Experimental results

According to lab measurements, Dy (P63/mmc, hcp, along a) has a unit cell of a = 3.59 Å.